Experimental results

[measured] LiBH4: density = 0.67 g/cm³
[measured] Er2Si2O7 (P21/c, directly measured density): density = 5.85 g/cm³
[measured] Mo2C (β, hexagonal): density = 8.9 g/cm³
[measured] Ru (computed from lattice constants, 298 K): density = 12.37 g/cm³
[measured] Li4SiO4: density = 2.4 g/cm³
[measured] MgF2: density = 3.148 g/cm³
[measured] LiFe5O8 (inverse spinel): density = 4.752 g/cm³
[measured] Na (Im-3m, bcc): density = 0.97 g/cm³
[measured] NaAlSi3O8 (albite, specific gravity): density = 2.6 g/cm³
[measured] Ca6Si6O17(OH)2 (xonotlite): density = 2.7 g/cm³
[measured] LiNbO3 (293 K): density = 4.644 g/cm³
[measured] Nb2O5 (amorphous, film, anodic oxide on Nb): density = 4.4 g/cm³
[measured] FeAl2(PO4)2(OH)2(H2O)6 (P-1, vauxite, measured specific gravity): density = 2.39 g/cm³
[measured] Pb2SiO4 (C2, M' form): density = 7.62 g/cm³
[measured] La2S3 (cubic Ce2S3 type, X-ray density from lattice constants): density = 5.01 g/cm³
[measured] CaSiO3 (pseudowollastonite (α), 298 K): density = 2.905 g/cm³
[measured] Pt0.807Ru0.193: density = 19.96 g/cm³
[measured] Ba2YCu3O7 (Pmmm, powder, orthorhombic, from unit cell, 298 K): density = 6.38 g/cm³
[measured] Ga2Te3 (solid at melting point, 1063 K): density = 5.35 g/cm³
[measured] LiNH2 (I-4, tetragonal): density = 1.178 g/cm³
[measured] Ca0.5Th0.5AsO4 (I41/amd, zircon, X-ray density from lattice constants): density = 5.489 g/cm³
[measured] Po (β, hexagonal, 293 K): density = 9.4 g/cm³
[measured] H2O (P42/nmc, ice VI, high-pressure phase held at 1 atm, 98 K): density = 1.31 g/cm³
[measured] K2MoO4 (C2/m, powder, monoclinic): density = 3.105 g/cm³